- Bi0.5Na0.5TiO3 (ceramic, perovskite, pseudocubic cell of rhombohedral phase): unit cell (measured) a = 3.868 Å
- Bi2MoO6 (γ): unit cell (measured) a = 5.5 Å, b = 16.215 Å, c = 5.485 Å
- LiAlMnO4 (spinel, sintered in 1 atm O2, contains some Mn3+): unit cell (measured) a = 8.12 Å
- HgTlS2 (tetragonal (β)): unit cell (measured) a = 12.2 Å, c = 6.6 Å
- Hg3S2HfCl6 (monoclinic): unit cell (measured) a = 12.914 Å, b = 7.348 Å, c = 6.612 Å
- C (diamond): unit cell (measured) a = 3.566 Å
- K2Na4Ca3Ti2Be4Si12O38 (odintsovite): unit cell (measured) a = 14.243 Å, b = 13.045 Å, c = 33.484 Å
- Ca0.304Gd0.044Cd0.174U0.116Ce0.362PO4 (ceramic, monazite, nominal composition): unit cell (measured) a = 6.775 Å, b = 7.031 Å, c = 6.46 Å
- SrTiO3 (perovskite, cubic or pseudocubic perovskite cell): unit cell (measured) a = 3.905 Å
- Pb5Bi12Se23 (monoclinic): unit cell (measured) a = 26.415 Å
- CdGeP2 (I-42d, chalcopyrite, quoted for Mn-doped material): unit cell (measured) a = 5.741 Å, c = 10.775 Å
- CaRh4Sb11Sn (Im-3, filled skutterudite): unit cell (measured) a = 9.249 Å
- CaPb(OH)6 (Pn-3, powder, cubic, ReO3 derivative): unit cell (measured) a = 8.252 Å
- Rh0.756Mn0.244 (Fm-3m, α (fcc), quenched from 900 °C): unit cell (measured) a = 3.814 Å
- Th8Al4H12 (I4/mcm, 298 K): unit cell (measured) a = 7.68 Å, c = 6.402 Å
- RuP2 (loellingite, 298 K): unit cell (measured) b = 5.888 Å
- Pd3Tl (L6_0 type): unit cell (measured) a = 4.12 Å, c = 3.84 Å
- KNO3 (R3m, 398 K): unit cell (measured) a = 5.45 Å, c = 9.13 Å
- CuDy3GeSe7 (hexagonal): unit cell (measured) a = 10.25 Å, c = 6.032 Å
- La0.6Gd0.4TiO3 (powder, orthorhombic Pbnm, 298 K): unit cell (measured) a = 5.532 Å, b = 5.654 Å, c = 7.83 Å
- Bi13Ca2GaTi11O45: unit cell (measured) a = 5.409 Å, b = 5.428 Å, c = 40.995 Å
- ZnBr2 (I41/acd): unit cell (measured) a = 11.434 Å, c = 21.8 Å
- SnS2 (P63mc, 4H): unit cell (measured) a = 3.645 Å
- La2GeS5 (monoclinic): unit cell (measured) a = 7.893 Å